| compound | unit cell, experimental |
|---|---|
| PrCd (Pm-3m, CsCl type (B2)) | a = 3.83 Å |
| La2NiO4 (I4/mmm, K2MgF4 type) | a = 3.85 Å, c = 12.65 Å |
| Mg2GeSe4 (orthorhombic) | a = 13.5 Å, b = 7.85 Å, c = 6.37 Å |
| Na2B4O5(OH)4(H2O)2.667 (R32, tincalconite, 108 K) | a = 11.1 Å, c = 21.11 Å |
| NaCa16Si23AlO60(OH)8(H2O)14 (gyrolite, triclinic cell) | a = 9.74 Å, b = 9.74 Å, c = 22.4 Å |
| Li4ZnTeO6 (polycrystal, monoclinic) | a = 5.22 Å, b = 8.93 Å, c = 5.17 Å |
| NbTe4 (tP10 subcell, subcell of the true structure) | a = 6.5 Å, c = 6.84 Å |
| O (γ, cP16, above 43.6 K) | a = 6.83 Å |
| (SCl3)(Ti2Cl9) (rhombohedral) | a = 21.51 Å, c = 17.32 Å |
| LaFe6Al7 (Fm-3c, NaZn13 type, approximate composition, end of homogeneity range) | a = 11.97 Å |
| Pr0.7Sr0.3Co0.2Fe0.8O3 (ceramic, orthorhombic perovskite, oxygen content 3-delta, 298 K) | a = 5.45 Å, b = 5.46 Å, c = 7.73 Å |
| TiSi2 (Si2Ti type) | a = 8.25 Å, b = 4.78 Å, c = 8.54 Å |
| Nb2O5 (β, monoclinic) | a = 7.35 Å |
| MoS2 (hexagonal) | a = 3.15 Å, c = 12.3 Å |
| Cu2SnTe3 (cubic) | a = 6.05 Å |
| AmBr3 (PuBr3 type) | a = 4.06 Å, b = 12.66 Å, c = 9.14 Å |
| Ca2Bi4Ti5O18 (Aurivillius, m = 5) | a = 5.43 Å, b = 5.4 Å, c = 48.49 Å |
| YBa2Cu2.82Al0.18O7 (nominal O7, oxygen content not determined) | a = 3.85 Å, b = 3.86 Å, c = 11.67 Å |
| La1.84Sr0.16CuO4 (I4/mmm) | a = 3.8 Å, c = 13.31 Å |
| Pb10(PO4)6(OH)2 (P63/m, apatite) | a = 9.86 Å |
| Ca5H2(AsO4)4(H2O)5 (vladimirite) | a = 5.81 Å, b = 10.19 Å, c = 22.7 Å |
| SrSe (cF8) | a = 6.23 Å |
| MnSeI2 (powder, cubic) | a = 6.54 Å |
| NaFe3(SO4)2(OH)6 (natrojarosite, synthetic) | c = 16.62 Å |